Experimental results

[experimental] Al3BC3 (ceramic): shear modulus = 64 GPa